Values from experiment

SiC (P63mc, film, 1e+16 carriers per cm³, 6H, n-type epitaxial layer, along c, Hall, 300 K) by measurement -> electron mobility 75 cm²/(V s)
C (Fd-3m, diamond, approximate, 298 K) by measurement -> electron mobility 1800 cm²/(V s)
Bi2Te3 (1e+20 carriers per cm³, n-type, undoped, grown from melt with 70.00 mol% Te, 298 K) by measurement -> electron mobility 141 cm²/(V s)
Si (amorphous, film, hydrogenated amorphous silicon (a-Si:H), drift, 298 K) by measurement -> electron mobility 2.5 cm²/(V s)
SnO2 (film, n-type) by measurement -> electron mobility 44 cm²/(V s)
Si (2e+17 carriers per cm³, n-type, carriers given as doping level, 298 K) by measurement -> electron mobility 600 cm²/(V s)
SiC (film, polycrystalline CVD film, phosphorus-doped n-type, carrier density below 5e19 cm-3, Hall) by measurement -> electron mobility 14 cm²/(V s)
SiC (P63mc, 1e+16 carriers per cm³, 4H, carriers is donor doping density, along c) by measurement -> electron mobility 800 cm²/(V s)